Reported measurements

Researchers measured CaZrBAl9O18 (painite, printed as specific gravity) and found that its density is 4.01 g/cm³.
Researchers measured Fe (298 K) and found that its density is 7.8 g/cm³.
Researchers measured Mn (printed as specific gravity) and found that its density is 7.3 g/cm³.
When Cu is measured, the density is 8.937 g/cm³.
Researchers measured Pd (293 K) and found that its density is 12.03 g/cm³.
Researchers measured RbCl (150 K) and found that its density is 2.843 g/cm³.
When Na10Th2(SO4)9(H2O)5 is measured, the density is 3.148 g/cm³.
When Ce2O2S is measured, the density is 6.01 g/cm³.
Researchers measured PbO (litharge) and found that its density is 9.14 g/cm³.
Researchers measured NbO2 (293 K) and found that its density is 5.9 g/cm³.
Researchers measured Ta (given as specific gravity) and found that its density is 16.62 g/cm³.
Researchers measured TaCl5 (288 to 298 K) and found that its density is 3.68 g/cm³.
Researchers measured Sn (gray tin, cubic) and found that its density is 5.769 g/cm³.
When HfB2 (theoretical density) is measured, the density is 11.2 g/cm³.
Researchers measured Sn (cast, 293 K) and found that its density is 7.2 g/cm³.
When Mn3B7O13Cl (chambersite) is measured, the density is 3.49 g/cm³.
When ThSiO4 (I41/amd, thorite) is measured, the density is 6.7 g/cm³.
When Cs2LiYCl6 (Ce- or Pr-doped) is measured, the density is 3.3 g/cm³.
Researchers measured Fe3C (Pnma, cohenite (cementite), calculated from cell) and found that its density is 7.68 g/cm³.
Researchers measured LaFe0.97Zr0.03O3 (Pnma, powder, orthorhombic perovskite, X-ray density, 298 K) and found that its density is 6.632 g/cm³.
When GaSb (F-43m, sphalerite) is measured, the density is 5.65 g/cm³.
Researchers measured Y3Al5O12 (Ia-3d) and found that its density is 4.554 g/cm³.
When ZnCl2 (specific gravity) is measured, the density is 2.91 g/cm³.
When Fe2.67O4 is measured, the density is 4.88 g/cm³.
Researchers measured AlN (hexagonal) and found that its density is 3.26 g/cm³.
Researchers measured ZnO (zincite) and found that its density is 5.5 g/cm³.
When Pb5SO8 (monoclinic, experimental) is measured, the density is 8.1 g/cm³.
When CuSiF6(H2O)6 (R-3, trigonal) is measured, the density is 2.207 g/cm³.
Researchers measured NH4SCN (monoclinic) and found that its density is 1.3 g/cm³.
Researchers measured Fe2O3 (288 K) and found that its density is 5.19 g/cm³.
Researchers measured SrSO4 (celestite, approximate, from specific gravity) and found that its density is 3.97 g/cm³.
Researchers measured Ba2SiO4 (Eu-doped) and found that its density is 5.47 g/cm³.